Laboratory data

Q: What linear thermal expansion coefficient has been measured for Mg2Al4Si5O18 (ceramic, cordierite)?
A: 1 10⁻⁶/K.

Q: What linear thermal expansion coefficient has been measured for SrFe0.5Co0.5O3 (oxygen content 3-delta, 300 to 750 K)?
A: 18 10⁻⁶/K.

Task: give the experimental result for KI (Fm-3m, 300 K).
Answer: linear thermal expansion coefficient 40.3 10⁻⁶/K

Q: What linear thermal expansion coefficient has been measured for Mg (typical commercial-purity value)?
A: 25 10⁻⁶/K.

Task: give the experimental result for B4C (rhombohedral, 298 to 1273 K).
Answer: linear thermal expansion coefficient 5.54 10⁻⁶/K

Task: give the experimental result for BeAl2O4 (chrysoberyl (alexandrite), Cr-doped laser crystal).
Answer: linear thermal expansion coefficient 6.3 10⁻⁶/K

Task: give the experimental result for Eu2O3 (B-form, 298 to 1273 K).
Answer: linear thermal expansion coefficient 11.09 10⁻⁶/K

Q: What linear thermal expansion coefficient has been measured for SiC (alpha, 298 to 2773 K)?
A: 5.94 10⁻⁶/K.

Q: What linear thermal expansion coefficient has been measured for GdBaCoFeO5 (ceramic, oxygen content 5+delta, mean over unstated high-temperature range)?
A: 17.2 10⁻⁶/K.

Task: give the experimental result for ZrH2 (tetragonal, along a, 298 K).
Answer: linear thermal expansion coefficient -1.4 10⁻⁶/K

Q: What linear thermal expansion coefficient has been measured for LaB6 (stoichiometric, 1573 K)?
A: 8.24 10⁻⁶/K.

Q: What linear thermal expansion coefficient has been measured for SiO2 (quartz, average coefficient, along c)?
A: 9 10⁻⁶/K.

Task: give the experimental result for NaClO3 (unirradiated).
Answer: linear thermal expansion coefficient 45.51 10⁻⁶/K

Q: What linear thermal expansion coefficient has been measured for Mg (P63/mmc, hcp, 293 K)?
A: 27.09 10⁻⁶/K.

Task: give the experimental result for Si3N4 (ceramic, α, mean up to the stated temperature).
Answer: linear thermal expansion coefficient 2.1 10⁻⁶/K

Task: give the experimental result for SiO2 (amorphous, fused silica, differential measurement combined with reference sample's absolute expansion, 298 to 333 K).
Answer: linear thermal expansion coefficient 0.545 10⁻⁶/K